Reported measurements

Measurements on Cu (1200 K) yield a thermal conductivity of 331 W/(m K).
By experiment, one obtains for Sr(OH)2(H2O)8 a thermal conductivity of 1.8 W/(m K).
By experiment, one obtains for Ti (approximate value, 900 K) a thermal conductivity of 18 W/(m K).
By experiment, one obtains for Er2Zr2O7 (ceramic, fluorite, corrected to full density, 473 K) a thermal conductivity of 1.4 W/(m K).